Values from experiment

ZnS (for Zn, 1213 to 1303 K) by measurement -> diffusion prefactor D0 15000 cm²/s